Reported measurements

| formula | bond length [Å], experimental |
|---|---|
| Ca (α, cF4, for Ca-Ca, 298 K) | 4 |
| PrCl3(H2O)7 (shorter of two bridging Pr-Cl distances, for Pr-Cl) | 2.9 |
| NiP2 (within P chains, for P-P) | 2.2 |
| Mg(ClO2)2(H2O)6 (P42mc, Cl(2) site, for Cl-O) | 1.6 |